K2Cd3Te4
Gap: 2.26 eV

silver aluminium telluride
Gap: 2.27 eV

Tl2GeTe5
Gap: 0.17 eV

In2Mo6Te6
Gap: 0 eV